With a band gap of 3.27 eV, Na2In2SiS6 is a wide-gap material. RbCuTeS3 possesses a band gap of 1.95 eV. NaInSnS4 exhibits a band gap of 2.4 eV. Rb2Sn2S8 possesses a band gap of 2.16 eV. How wide is the band gap in ZnSc2S4? It's 2.1 eV. For La4FeSb2S10, E_g = 1.0 eV.